Table 9. Bandgap of some solids
Material	$E_g$ (eV)
Sn2S3	1.1
Nb4Sn	0